Values from experiment

- Fe0.362Co0.638: saturation magnetisation (experimental) 2.2 T
- YFe10.5V1.5N (I4/mmm, ThMn12 type, 298 K): saturation magnetisation (experimental) 1.3 T
- Ni (85 K): saturation magnetisation (experimental) 0.63 T
- MnGa (P4/mmm, film, L1_0, 100 nm thick textured film on MgO): saturation magnetisation (experimental) 0.59 T
- Sm0.55Tb0.45FeO3 (orthoferrite): saturation magnetisation (experimental) 0.011 T
- Fe0.737Si0.164Al0.099 (saturation induction): saturation magnetisation (experimental) 1 T
- MnBi (298 K): saturation magnetisation (experimental) 0.75 T
- Fe3B (293 K): saturation magnetisation (experimental) 1.6 T
- Mn3Ge (I4/mmm, film, D0_22, sputtered film on Cr (001), 300 K): saturation magnetisation (experimental) 0.13 T
- Ni81Fe19 (film, fcc): saturation magnetisation (experimental) 0.8 T
- Fe0.51Ni0.49 (composition converted from 50 wt% Ni): saturation magnetisation (experimental) 1.6 T
- Ni (287 K): saturation magnetisation (experimental) 0.61 T
- MnFe2O4 (Fd-3m, spinel, about 20% inverse, 300 K): saturation magnetisation (experimental) 0.5 T
- Ni (298 K): saturation magnetisation (experimental) 0.61 T
- Fe2O3 (γ, spinel, 293 K): saturation magnetisation (experimental) 0.52 T
- Fe (industrially pure iron, saturation induction): saturation magnetisation (experimental) 2.1 T
- Dy (0 K): saturation magnetisation (experimental) 3.7 T
- Co64Fe4V2Si8B22 (amorphous): saturation magnetisation (experimental) 0.59 T
- Fe80B20 (amorphous, 298 K): saturation magnetisation (experimental) 1.6 T
- Li0.25Zn0.5Fe2.25O4 (Fd-3m, spinel): saturation magnetisation (experimental) 0.3 T
- NiFe2O4 (298 K): saturation magnetisation (experimental) 0.32 T
- Sm0.10Y1.92Ca0.98Ge0.98Fe4.02O12 (film, garnet): saturation magnetisation (experimental) 0.016 T
- CoFeNiAl1.25Cr (Im-3m, polycrystal, bcc, homogenised, 300 K): saturation magnetisation (experimental) 0.38 T
- Ni0.9Cu0.1Fe1.9Mn0.02O4 (ceramic, quenched from 1150 C, bulk density 5.29 g/cm3, not porosity corrected, 298 K): saturation magnetisation (experimental) 0.3 T